Values from experiment

KFeSi3O8 (P-1, at 589 nm, Fe-microcline, synthetic, least principal value) was studied experimentally, and its refractive index equals 1.585.